Laboratory data

When ZnS (P63mc, wurtzite, along c) is measured, the hole mass is 1.4 m_e.
When GaSb (F-43m, zincblende) is measured, the hole mass is 0.4 m_e.
When In0.53Ga0.47As (F-43m, zinc blende, heavy hole, along [110]) is measured, the hole mass is 0.56 m_e.
Researchers measured GaAs (used as density-of-states mass) and found that its hole mass is 0.48 m_e.
Researchers measured Si (Fd-3m, diamond, split-off) and found that its hole mass is 0.29 m_e.
Researchers measured Si (average over directions, light holes) and found that its hole mass is 0.16 m_e.
When Ge (Fd-3m, diamond, heavy holes, 4 K) is measured, the hole mass is 0.347 m_e.
Researchers measured GaAs (light holes) and found that its hole mass is 0.094 m_e.